Reported measurements

composition	bulk modulus (measured) [GPa]
Ba8Si46 (clathrate, 298 K)	93
Ho (P63/mmc, hcp)	42
NaCl (Fm-3m, rock salt, adiabatic, 300 K)	25.21
NaI (Fm-3m)	16.1
La (Fm-3m, fcc)	24.8
Mn2SiO4 (adiabatic, isotropic average, 700 K)	121.1
Ba (bcc)	9.6
CaSO4 (anhydrite, adiabatic, isotropic average, 298 K)	54.9
LiH (natural Li isotopes, adiabatic, 298 K)	31.3
ZnS (4-coordinated)	75
GaAs (F-43m, zincblende)	70
BaF2	57.6